Experimental results

Li2SeO3(H2O) (298 K) | experimental | formation enthalpy -1328.6 kJ/mol
Ca(OH)2 (portlandite, 298 K) | experimental | formation enthalpy -985 kJ/mol
MgTiO3 (trigonal, 298 K) | experimental | formation enthalpy -1572.6 kJ/mol
Na2Ti2O5 (orthorhombic, 298.15 K) | experimental | formation enthalpy -2539.7 kJ/mol
ZrF4 | experimental | formation enthalpy -1912 kJ/mol
SmI3 | experimental | formation enthalpy -640 kJ/mol
TiBr4 (298 K) | experimental | formation enthalpy -619.7 kJ/mol
Sn(OH)4 (298 K) | experimental | formation enthalpy -1131.8 kJ/mol
ThO2 (298 K) | experimental | formation enthalpy -1227 kJ/mol
PtCl4(H2O)5 | experimental | formation enthalpy -1752.7 kJ/mol
P4S3 (298 K) | experimental | formation enthalpy -224.6 kJ/mol
In2S3 (298 K) | experimental | formation enthalpy -355.8 kJ/mol
PbCO3 (298.15 K) | experimental | formation enthalpy -699.1 kJ/mol
KBH4 (F-43m, cubic, 298 K) | experimental | formation enthalpy -227 kJ/mol
Y(OH)3 (298 K) | experimental | formation enthalpy -1435 kJ/mol
Ni3Sn2 (293 K) | experimental | formation enthalpy -155 kJ/mol
V2O4 (298.15 K) | experimental | formation enthalpy -1427.2 kJ/mol
Al6Si2O13 (mullite, 298 K) | experimental | formation enthalpy -6819.2 kJ/mol
KBr (298 K) | experimental | formation enthalpy -392 kJ/mol
Al2Si4O10(OH)2 (pyrophyllite, 298 K) | experimental | formation enthalpy -5637.9 kJ/mol
Ca5Si6O17(H2O)10.5 (298 K) | experimental | formation enthalpy -12181 kJ/mol
ZrO2 (298 K) | experimental | formation enthalpy -1100.8 kJ/mol
Ag3AsO4 (P-43n, 298 K) | experimental | formation enthalpy -634.3 kJ/mol
NiTiO3 (trigonal, 298 K) | experimental | formation enthalpy -1202.1 kJ/mol
Ti3O5 (monoclinic) | experimental | formation enthalpy -2458 kJ/mol
HgO (298 K) | experimental | formation enthalpy -90.8 kJ/mol
CoTe (NiAs type, 298 K) | experimental | formation enthalpy -37.6 kJ/mol
NH4NO3 (solid, 298.15 K) | experimental | formation enthalpy -365.5 kJ/mol
GeBi2Te4 | experimental | formation enthalpy -114 kJ/mol
C (Fd-3m, diamond, 298 K) | experimental | formation enthalpy 1.883 kJ/mol
NdAlO3 (perovskite, 298 K) | experimental | formation enthalpy -1794.1 kJ/mol
Ag2FeSnS4 (298 K) | experimental | formation enthalpy -322.1 kJ/mol